Measured properties

Experiment gives Fe2Si4O10(OH)2 (powder, ferripyrophyllite, 2M monoclinic) a monoclinic angle β of 95.3 °.